By experiment, one obtains for SrBi2B4O10 (polycrystal, first of two melting endotherms) a melting point of 790 °C.
By experiment, one obtains for K2S a melting point of 948 °C.